| composition | density [g/cm³], measured |
|---|---|
| Ge4Sb2Te7 (trigonal, calculated from lattice parameters) | 6.408 |
| CaCrO4 (I41/amd) | 3.12 |
| Nd2(MoO4)3 (C2/c) | 5.14 |
| AsS (realgar, specific gravity) | 3.5 |